Values from experiment

According to lab measurements, KBr (300 K) has a static permittivity of 4.914.
According to lab measurements, ErFeO3 (orthoferrite, at 377 GHz, along c, 300 K) has a static permittivity of 26.2.